Reported measurements

- YAl2Si2 (polycrystal, CaAl2Si2 type, sample contains up to 5% Al impurity, calorimetric): Debye temperature (measured) 390 K
- Ag (from low-temperature T^3 term, calorimetric): Debye temperature (measured) 226 K
- VO2.03 (from heat capacity at 50-100 K, calorimetric): Debye temperature (measured) 850 K